The band-gap energy is 0 eV for URu4B4 and 1.3 eV for RuS2.